Laboratory data

YBa2Cu3O7 (oxygen deficient) | measured | superconducting temperature 90 K
V3In (Pm-3n, A15) | measured | superconducting temperature 13.9 K
YBa2Cu3O7 (slightly oxygen-deficient (O7-)) | measured | superconducting temperature 92 K
Sr0.5Rb0.5BiO3 (approximate value) | measured | superconducting temperature 13 K
Tl2Ba2CaCu2O8 (Tl-2212) | measured | superconducting temperature 109 K
CeCu2Si2 (ambient pressure; sensitive to Ce stoichiometry) | measured | superconducting temperature 0.7 K
Pd (film, disordered by irradiation) | measured | superconducting temperature 3.2 K
Ba0.53K0.47BiO3 (onset) | measured | superconducting temperature 24 K
Bi2Sr2Ca0.6Y0.4Cu2O8.29 (Bi-2212) | measured | superconducting temperature 64 K
Ti40Nb10V50 (polycrystal, annealed 1000 C, cold rolled 15:1) | measured | superconducting temperature 5.3 K
Ce0.965La0.035CoIn5 | measured | superconducting temperature 1.7 K
Mo6Se8Tb (R-3, Mo6PbS8 type) | measured | superconducting temperature 5.7 K
YBa2Cu3O7 (polycrystal, oxygen slightly deficient) | measured | superconducting temperature 90 K
Pb (zone-refined) | measured | superconducting temperature 7.175 K
Hg12Tl3Ba30Ca30Cu45O127 | measured | superconducting temperature 138 K
Ti0.4V0.6 (bcc) | measured | superconducting temperature 7.5 K